composition & method & zone-centre TO phonon [cm⁻¹] \\
\hline
Si (synthetic Si, first-order Raman mode) & experiment & 521 \\